Laboratory data

In the laboratory, NaCl (high-temperature harmonic limit, corrected to fixed volume) shows a Grüneisen parameter of 1.56.

According to lab measurements, Pt has a Grüneisen parameter of 2.3.

In the laboratory, Ca3Al2(SiO4)3 (Ia-3d, grossular garnet, 1300 K) shows a Grüneisen parameter of 1.12.

In the laboratory, Cu17.6Fe17.6S32 (I-43m, talnakhite, 298 K) shows a Grüneisen parameter of 1.6.